Experimental results

[experimental] Na2CO3: unit cell = a = 9.01 Å, b = 5.231 Å
[experimental] Sb2O4 (cervantite): unit cell = a = 4.79 Å, b = 5.43 Å, c = 11.73 Å
[experimental] Ag8GeTe2S4 (alburnite): unit cell = a = 10.4 Å
[experimental] BaCd (Pm-3m, B2): unit cell = a = 4.213 Å
[experimental] CuCrMnO4 (spinel): unit cell = a = 8.32 Å
[experimental] LaCrO3 (cubic, high-temperature phase, 1500 K): unit cell = a = 3.92 Å
[experimental] Cu3AsS4: unit cell = b = 7.404 Å
[experimental] Zn(OH)2 (α): unit cell = a = 3.12 Å, c = 7.8 Å
[experimental] Ge0.69Sn0.31 (Fd-3m, film, diamond cubic, metastable, as-sputtered, very fine-grained): unit cell = a = 5.918 Å
[experimental] C (α, hexagonal (graphite)): unit cell = a = 2.461 Å, c = 6.701 Å
[experimental] Nb0.5Os0.5 (I-43m, A12): unit cell = a = 9.76 Å
[experimental] Ca4Al2O7(H2O)19 (α2 polytype): unit cell = a = 5.77 Å, c = 21.37 Å
[experimental] UO3 (ε): unit cell = a = 4 Å, b = 3.84 Å, c = 4.17 Å
[experimental] Al13Co4 (orthorhombic tau^2-Al13Co4 (II)): unit cell = a = 76 Å, b = 8.1 Å, c = 32 Å
[experimental] SrC2 (Fm-3m, cubic high-temperature form): unit cell = a = 6.24 Å
[experimental] PbTiO3 (ceramic, tetragonal perovskite, sintered at 750 C, 298 K): unit cell = a = 3.901 Å